Laboratory data

- Zn (298 K): elastic constant C11 (experimental) 161 GPa